Values from experiment

[measured] P4O10 (orthorhombic, form of density 3.0 g/cm3): refractive index = 1.545
[measured] Tl (film, at 190 nm): refractive index = 0.78
[measured] CaCO3 (R-3c, at 589 nm, calcite, in the basal plane): refractive index = 1.65
[measured] CaCO3 (R-3c, at 434 nm, calcite, along c): refractive index = 1.4943
[measured] As2Se3 (amorphous, at 163000 nm): refractive index = 3.3
[measured] Al2O3 (at 589 nm, corundum, in the basal plane): refractive index = 1.768
[measured] Be2BO3(OH) (at 535 nm, hambergite, middle principal value): refractive index = 1.5928
[measured] CN0.4 (amorphous, film, approximate, for photon energies up to 3 eV; ion-beam deposited at 200 eV, 298 K): refractive index = 2.2
[measured] Mg2CO3(OH)2(H2O)3 (at 589 nm, artinite, least principal value): refractive index = 1.489
[measured] Sm(NO3)3(H2O)4 (at 589 nm, least principal value): refractive index = 1.413
[measured] TiO2 (I41/amd, at 589 nm, anatase, single value listed): refractive index = 2.55
[measured] NaCa3(UO2)(CO3)3(SO4)F(H2O)10 (at 589 nm, schroeckingerite, greatest principal value): refractive index = 1.542
[measured] Li2B4O7 (at 1100 nm, along c, 293 K): refractive index = 1.5422
[measured] Fe2Al2(UO2)2(PO4)4(SO4)(OH)2(H2O)20 (at 589 nm, coconinoite, middle principal value): refractive index = 1.588
[measured] KAlSi3O8 (at 589 nm, orthoclase, natural yellow crystal, Madagascar, least principal value): refractive index = 1.522
[measured] Na6Ca2(AlSiO4)6(CO3)2 (at 589 nm, cancrinite, anisotropic crystal): refractive index = 1.52